Experiment gives Pt (298.15 K) a standard entropy of 42 J/(mol K).